{"formula": "CaLaBaCu2.85Fe0.15O7 (P4/mmm, doublet B, Fe at Cu(1) site, fivefold pyramidal oxygen coordination, for Fe, 298 K)", "source": "experimental", "quadrupole splitting [mm/s]": 1.18}
{"formula": "CdFe2O4 (Fd-3m, normal spinel, for Fe, 298 K)", "source": "experimental", "quadrupole splitting [mm/s]": 0.8}
{"formula": "Be3Al2Si6O18 (beryl (emerald), Fe3+ impurity at tetrahedral Be site, natural emerald, non-irradiated, for Fe, 298 K)", "source": "experimental", "quadrupole splitting [mm/s]": 0.28}
{"formula": "Mg0.9Fe0.1SiO3 (orthopyroxene, Fe2+ at octahedral M2 site, for Fe, 298 K)", "source": "experimental", "quadrupole splitting [mm/s]": 2.11}
{"formula": "Zn2MnCrFe2O8 (for Fe, 295 K)", "source": "experimental", "quadrupole splitting [mm/s]": 0.41}
{"formula": "SnO(H2O)0.4 (for Sn, 77 K)", "source": "experimental", "quadrupole splitting [mm/s]": 2.04}
{"formula": "MgF2 (P42/mnm, rutile, dilute Fe2+ impurity from 57Co decay, for Fe, 295 K)", "source": "experimental", "quadrupole splitting [mm/s]": 2.82}
{"formula": "N2H6FeF5 (powder, for Fe, 300 K)", "source": "experimental", "quadrupole splitting [mm/s]": 0.421}
{"formula": "Mg2SnO4 (Fd-3m, spinel, for Sn, 298 K)", "source": "experimental", "quadrupole splitting [mm/s]": 1.2}
{"formula": "Na2NiFeF7 (for Fe, 300 K)", "source": "experimental", "quadrupole splitting [mm/s]": 0.494}
{"formula": "FeN0.102 (Fm-3m, austenite, Fe with one nearest N and N in second shell (ordered-model fit), for Fe)", "source": "experimental", "quadrupole splitting [mm/s]": 0.37}
{"formula": "FeAl2O4 (spinel, tetrahedral Fe2+, for Fe, 298 K)", "source": "experimental", "quadrupole splitting [mm/s]": 1.57}
{"formula": "Mg0.914Fe0.076Al1.999O4 (Fd-3m, spinel, tetrahedral Fe2+, minor doublet; natural, unannealed, for Fe, 150 K)", "source": "experimental", "quadrupole splitting [mm/s]": 2.07}
{"formula": "FeB (alpha, for Fe, 4.2 K)", "source": "experimental", "quadrupole splitting [mm/s]": 0.4}
{"formula": "SnO2 (crystalline, for Sn)", "source": "experimental", "quadrupole splitting [mm/s]": 0.5}
{"formula": "RbFeF4 (for Fe, 80 K)", "source": "experimental", "quadrupole splitting [mm/s]": 1.71}
{"formula": "Sn3(Fe(CN)6)4 (for Fe, 80 K)", "source": "experimental", "quadrupole splitting [mm/s]": 0.51}
{"formula": "YBa2Cu2.955Fe0.045O7 (orthorhombic, site C, oxygen content nominally 7, for Fe)", "source": "experimental", "quadrupole splitting [mm/s]": 1.14}
{"formula": "Fe0.875S (monoclinic pyrrhotite, magnetically split, 251 kG site, 31% of Fe, for Fe, 298 K)", "source": "experimental", "quadrupole splitting [mm/s]": 0.06}
{"formula": "CaLaBaCu2.97Fe0.03O7 (P4/mmm, doublet F/C, Fe at Cu(2) site, for Fe, 298 K)", "source": "experimental", "quadrupole splitting [mm/s]": 0.51}
{"formula": "CaFeSi2O6 (hedenbergite, Fe2+ at M1 site, for Fe, 298 K)", "source": "experimental", "quadrupole splitting [mm/s]": 2.2}
{"formula": "Nd3Fe24.5Cr4.5 (Fe site group 5 of 5, for Fe, 4.2 K)", "source": "experimental", "quadrupole splitting [mm/s]": 0.32}
{"formula": "OsO2 (188Os 155.02 keV line, as eQVzz/4, asymmetry taken as zero, for Os)", "source": "experimental", "quadrupole splitting [mm/s]": 1.61}
{"formula": "FePO4 (P3121, α, for Fe, 78 K)", "source": "experimental", "quadrupole splitting [mm/s]": 0.63}